Laboratory data

Task: give the experimental result for Sm3Fe5O12 (garnet, 300 K).
Answer: magnetic anisotropy constant -0.0025 MJ/m³

Q: What magnetic anisotropy constant has been measured for MnBi (P63/mmc, NiAs type, uniaxial, K1+K2, 300 K)?
A: 1.16 MJ/m³.

Task: give the experimental result for ThCo5 (298 K).
Answer: magnetic anisotropy constant 2.6 MJ/m³

Task: give the experimental result for Fe3O4 (magnetite, K1, synthetic crystal, at 8923 MHz).
Answer: magnetic anisotropy constant -0.0112 MJ/m³

Q: What magnetic anisotropy constant has been measured for BaNi2Fe16O27 (P63/mmc, polycrystal, W, K1, crystal-oriented sample, 293 K)?
A: 0.21 MJ/m³.

Task: give the experimental result for MgFe2O4 (cubic, K1, 298 K).
Answer: magnetic anisotropy constant -0.0025 MJ/m³

Task: give the experimental result for YCo5 (hexagonal, K1, 298 K).
Answer: magnetic anisotropy constant 5.5 MJ/m³

Task: give the experimental result for Fe0.3Ni0.7 (293 K).
Answer: magnetic anisotropy constant 0.0007 MJ/m³

Task: give the experimental result for Mg0.75Fe2.25O4 (88 K).
Answer: magnetic anisotropy constant -0.0122 MJ/m³

Q: What magnetic anisotropy constant has been measured for BaFe12O19 (P63/mmc, film, M-type hexaferrite (magnetoplumbite), sputtered perpendicular film)?
A: 0.32 MJ/m³.

Q: What magnetic anisotropy constant has been measured for Ti0.18Fe2.82O4 (K1, 300 K)?
A: -0.0192 MJ/m³.

Q: What magnetic anisotropy constant has been measured for BaFe12O19 (M-type hexagonal ferrite, 293 K)?
A: 0.33 MJ/m³.

Q: What magnetic anisotropy constant has been measured for BaFe12O19 (powder, magnetoplumbite, uniaxial Ku)?
A: 0.32 MJ/m³.

Task: give the experimental result for BaCo0.5Fe17.5O27 (P63/mmc, W-type hexaferrite, K1, 290 K).
Answer: magnetic anisotropy constant 0.238 MJ/m³

Task: give the experimental result for Ni (Fm-3m, fcc, K1, 77 K).
Answer: magnetic anisotropy constant -0.0843 MJ/m³

Task: give the experimental result for CoFe2O4 (K1, extrapolated to infinite field, 298 K).
Answer: magnetic anisotropy constant 0.29 MJ/m³

Q: What magnetic anisotropy constant has been measured for Fe0.2Ni0.8 (fcc, not quenched; ten times smaller after quenching, 300 K)?
A: -0.002 MJ/m³.

Q: What magnetic anisotropy constant has been measured for Tb22Fe66Co12 (amorphous, film, uniaxial constant Ku)?
A: 0.1 MJ/m³.

Q: What magnetic anisotropy constant has been measured for FePt (tetragonal, 298 K)?
A: 6.6 MJ/m³.

Q: What magnetic anisotropy constant has been measured for Co (hexagonal, K1, uniaxial, approximate)?
A: 0.41 MJ/m³.

Task: give the experimental result for Fe2O3 (γ, 298 K).
Answer: magnetic anisotropy constant -0.0046 MJ/m³

Q: What magnetic anisotropy constant has been measured for BaNi2Fe16O27 (W-type, K1, 293 K)?
A: 0.21 MJ/m³.

Q: What magnetic anisotropy constant has been measured for Y2.31Eu0.65Tb0.04Ga1.15Fe3.85O12 (film, uniaxial Ku of [111] epitaxial film, not cubic K1; nominal composition)?
A: 0.00102 MJ/m³.

Q: What magnetic anisotropy constant has been measured for BaZn1.5Fe16.5O27 (P63/mmc, polycrystal, W, K1, crystal-oriented sample, 293 K)?
A: 0.21 MJ/m³.

Q: What magnetic anisotropy constant has been measured for Fe2O3 (γ, disordered spinel, 298 K)?
A: -0.0046 MJ/m³.

Task: give the experimental result for Ba3Co2Fe24O41 (Z-type hexaferrite, easy-plane).
Answer: magnetic anisotropy constant -0.18 MJ/m³

Q: What magnetic anisotropy constant has been measured for Fe0.1Co0.4Ni0.5 (K1, 653 K)?
A: -0.0009 MJ/m³.

Q: What magnetic anisotropy constant has been measured for Fe0.10Co0.30Ni0.60 (Fm-3m, fcc, K1; alloy percentages not stated as at.% or wt.%, 295 K)?
A: -0.0038 MJ/m³.

Task: give the experimental result for Mn0.45Zn0.55Fe2O4 (cubic ferrite, 293 K).
Answer: magnetic anisotropy constant -0.00038 MJ/m³

Q: What magnetic anisotropy constant has been measured for Y3Fe5O12 (Ia-3d, garnet, 78 K)?
A: -0.00224 MJ/m³.

Q: What magnetic anisotropy constant has been measured for Y2Fe14B (293 K)?
A: 1.06 MJ/m³.

Q: What magnetic anisotropy constant has been measured for Fe (K1, with K2 = +1.4e5 erg/cm3, 298 K)?
A: 0.0442 MJ/m³.